Measured properties

According to lab measurements, InAs (Zn and S co-doped, Zn/S = 3:1, for Zn + S, 1073 K) has a solid solubility of 2.3e+20 per cm³.

In the laboratory, Si (maximum, for Au, 1373 to 1573 K) shows a solid solubility of 1e+17 per cm³.

According to lab measurements, Si (maximum, equilibrium solubility limit, for Sb) has a solid solubility of 7e+19 per cm³.

According to lab measurements, Si (some tabulated values extrapolated from lower temperatures, for S, 1473 K) has a solid solubility of 2e+16 per cm³.

According to lab measurements, Si (for B, 1573 K) has a solid solubility of 5.4e+20 per cm³.

According to lab measurements, SiC (film, (0001) face, epitaxial growth on (0001) face, for Ga, 2573 K) has a solid solubility of 1.2e+19 per cm³.

In the laboratory, Si (substitutional, for Au, 1573 K) shows a solid solubility of 1e+17 per cm³.

In the laboratory, CdTe (maximum, at minimum Cd vapor pressure, for Ge, 953 K) shows a solid solubility of 4e+19 per cm³.

In the laboratory, CdTe (total Au, melt doped, Cd pressure 0.05 atm, for Au, 1073 K) shows a solid solubility of 5.3e+18 per cm³.

In the laboratory, Ge (maximum, for Ag, 1148 K) shows a solid solubility of 9e+14 per cm³.

According to lab measurements, Si (at the melting point of Si, for O) has a solid solubility of 3.1e+18 per cm³.

In the laboratory, PbSe (maximum, excess Pb over stoichiometry, approximate temperature, for Pb, 873 K) shows a solid solubility of 1.4e+19 per cm³.

According to lab measurements, Si (for Ga, 1223 K) has a solid solubility of 1.24e+19 per cm³.

According to lab measurements, Si (maximum, for Na) has a solid solubility of 9e+18 per cm³.

According to lab measurements, Si (equilibrium, near the melting point, for O) has a solid solubility of 2.75e+18 per cm³.

According to lab measurements, GaAs (for Zn, 1173 K) has a solid solubility of 3.5e+20 per cm³.

According to lab measurements, Ge (maximum, equilibrium, approximate, for P) has a solid solubility of 2e+20 per cm³.

In the laboratory, PbTe (maximum, PbTe saturated with Pb and Te, for Sb, 923 K) shows a solid solubility of 2e+19 per cm³.

In the laboratory, Si (for Fe, 1273 K) shows a solid solubility of 4e+14 per cm³.

According to lab measurements, SiC (P63mc, 6H, maximum, above 2500 C, for Cr) has a solid solubility of 3e+17 per cm³.

In the laboratory, Si (maximum, for As) shows a solid solubility of 2e+21 per cm³.

In the laboratory, Si (maximum, for P, 1423 K) shows a solid solubility of 1.4e+21 per cm³.

According to lab measurements, SiC (P63mc, (0001) face, 6H, carbon face, for P, 2073 K) has a solid solubility of 4.8e+18 per cm³.

In the laboratory, Ge (for Al, 1073 K) shows a solid solubility of 4e+20 per cm³.

According to lab measurements, Ge (maximum (retrograde), equilibrium, for Ga) has a solid solubility of 5e+20 per cm³.

In the laboratory, Si (maximum equilibrium, for Bi) shows a solid solubility of 8e+17 per cm³.

According to lab measurements, Si (maximum, for Cu) has a solid solubility of 1.5e+18 per cm³.

In the laboratory, Si (maximum, for C) shows a solid solubility of 5e+17 per cm³.

According to lab measurements, SiC (maximum, doped during sublimation growth, for Ho) has a solid solubility of 6e+16 per cm³.

According to lab measurements, Si (some tabulated values extrapolated from lower temperatures, for P, 1473 K) has a solid solubility of 1e+21 per cm³.

In the laboratory, Si (for As, 1373 K) shows a solid solubility of 2e+21 per cm³.

According to lab measurements, GaAs (for C, 1373 K) has a solid solubility of 1.9e+19 per cm³.